Measured properties

formula	bond length (experimental) [Å]
GeTe (rhombohedral, distorted arsenic type, for Ge-Te, 300 K)	2.841
LiBH4 (powder, shortest B-H bond, deuterated 7Li11BD4 sample, no libration correction, for B-H, 3.5 K)	1.208
Ir3Ge7 (Ir3Ge7 type, cI40, for Ir-Ge)	2.52
SrPdF4 (I4/mcm, KBrF4 type, for Pd-F)	1.96
Nd2Zr3(MoO4)9 (average, first Zr-O polyhedron, for Zr-O)	2.074
CaS (for Ca-S)	2.842
NaK2FeF6 (for Fe-F)	1.91
NbS2Cl2 (C2/m, NbS2Cl2 type, monoclinic, within cation pair, for Nb-Nb)	2.9
CaPO3F(H2O)2 (P-1, to O(2) site, for P-O)	1.515
As (R-3m, α-As, for As-As)	2.52
Si3N4 (P63, β, average Si-N bond length, for Si-N)	1.73
RuSe2 (for Ru-Se)	2.48
SrTe (Fm-3m, NaCl type, for Sr-Te)	3.324
FeO (for Fe-O)	2.155
BaWO4 (I41/a, scheelite, four longer of eight Ba-O bonds, for Ba-O)	2.778
VI2 (P-3m1, CdI2 type, for V-I)	2.87
Mg2B2O5 (mean B-O length, for B-O)	1.36
Na (bcc, for Na-Na)	3.71
NaIn(WO4)2 (P2/c, shortest of three Na-O distances, for Na-O)	2.26
Zr(SO4)2(H2O) (P-1, γ, S(2)-O(3), for S-O)	1.44
GeO2 (rutile type, the other two bonds of the octahedron, for Ge-O)	1.906
NaMnCl3 (mean metal-anion distance, for Mn-Cl)	2.552
Nb3Cl8 (mean within triangular cluster, for Nb-Nb)	2.81
Pu (Fm-3m, δ, high-temperature phase, for Pu-Pu)	3.28